Measurements on Mn0.4Zn0.6Fe2O4 (film, 33 um polycrystalline film on Si, as deposited at 650 C) yield a saturation magnetisation of 0.42 T.

Measurements on Gd2.34Tb0.66Fe5O12 (Ia-3d, garnet, flux-grown) yield a saturation magnetisation of 0.014 T.

By experiment, one obtains for Er (4 K) a saturation magnetisation of 3.4 T.

By experiment, one obtains for CdCr2Se4 (Fd-3m, spinel, 4.2 K) a saturation magnetisation of 0.45 T.

Measurements on Y3Fe5O12 (0 K) yield a saturation magnetisation of 0.25 T.

By experiment, one obtains for Fe0.35Ni0.20Pt0.45 (P4/mmm, film, L1_0, 298 K) a saturation magnetisation of 1.1 T.

By experiment, one obtains for Y3Fe4.99Co0.01O12 (Ia-3d, garnet, 293 K) a saturation magnetisation of 0.17 T.

By experiment, one obtains for YFe11Ti (I4/mmm, ThMn12 type, 298 K) a saturation magnetisation of 1.1 T.